Values from experiment

- Zn4Sb3 (β, 298 K): thermal conductivity (experimental) 0.8 W/(m K)
- Os (293 K): thermal conductivity (experimental) 87 W/(m K)
- MgAl2O4 (ceramic, spinel, 373 K): thermal conductivity (experimental) 17 W/(m K)
- B4C (ceramic, 1273 K): thermal conductivity (experimental) 15 W/(m K)
- SiO2 (quartz, in the basal plane): thermal conductivity (experimental) 7.1 W/(m K)
- C (few-layer graphene, suspended 8-layer graphene, approximate value, in the basal plane, 298 K): thermal conductivity (experimental) 600 W/(m K)
- Cu (pure, 300 K): thermal conductivity (experimental) 372 W/(m K)
- NaCl (polycrystal, hot forged, 300 K): thermal conductivity (experimental) 6.5 W/(m K)
- AlN (ceramic, spark plasma sintered, without reduced graphene oxide): thermal conductivity (experimental) 92 W/(m K)
- Cu (113 K): thermal conductivity (experimental) 459 W/(m K)
- U (cast, 293 K): thermal conductivity (experimental) 25 W/(m K)
- Pb (pure, 291 K): thermal conductivity (experimental) 35 W/(m K)
- Al2O3 (ceramic, alumina, 1500 K): thermal conductivity (experimental) 5.4 W/(m K)
- GdB6 (ceramic, total, hot-pressed, 298 K): thermal conductivity (experimental) 20 W/(m K)
- ThO2 (sample density 9110 kg/m3, not fully dense, 300 K): thermal conductivity (experimental) 13 W/(m K)
- ZrC (Fm-3m, ceramic, NaCl type, 293 K): thermal conductivity (experimental) 21 W/(m K)